Values from experiment

- MgAl2O4 (ceramic, spinel, approximate, transparent sintered, fine-grained): Young's modulus (measured) 275 GPa
- Y (275 K): Young's modulus (measured) 64.1 GPa
- Ti (polycrystal): Young's modulus (measured) 106.9 GPa
- Cu3Sn (film, layer in solder joint): Young's modulus (measured) 165 GPa
- H2O (ice, 269 K): Young's modulus (measured) 9.61 GPa
- Mo (polycrystal, as-rolled): Young's modulus (measured) 317 GPa
- TiN (film, cubic, epitaxial (001) film on MgO, derived from measured stiffnesses, along [111]): Young's modulus (measured) 418 GPa
- Cu (Fm-3m, fcc, Hill average from measured single-crystal constants, 298 K): Young's modulus (measured) 128.3 GPa
- BeO (typical substrate material): Young's modulus (measured) 310 GPa
- Al2O3 (ceramic, 99.98% alumina, specific gravity 3.95): Young's modulus (measured) 386 GPa
- Mo (typical value, 298 K): Young's modulus (measured) 324 GPa
- Al2O3 (ceramic, dense, approximate value): Young's modulus (measured) 415 GPa
- Al (373 K): Young's modulus (measured) 68.9 GPa
- UO2 (Fm-3m, fluorite, sample density 10.37 g/cm3, 298 K): Young's modulus (measured) 192.9 GPa
- Si: Young's modulus (measured) 171 GPa
- BeO (ceramic): Young's modulus (measured) 414 GPa
- C (diamond, crystal with (111) cleavage plane): Young's modulus (measured) 1000 GPa
- Al2O3 (ceramic, 99.5% alumina, bulk density 3.85 g/cm3): Young's modulus (measured) 363 GPa
- C60 (Fm-3m, fcc, 298 K): Young's modulus (measured) 12.6 GPa
- SiC (ceramic, pressureless sintered): Young's modulus (measured) 405 GPa
- Al (Poisson's ratio taken as 0.33): Young's modulus (measured) 68 GPa
- Er (P63/mmc, A3 (hcp)): Young's modulus (measured) 73.26 GPa
- Cu6Sn5: Young's modulus (measured) 119 GPa
- Si3N4 (ceramic, hot-pressed, density 3.31 g/cm3): Young's modulus (measured) 311 GPa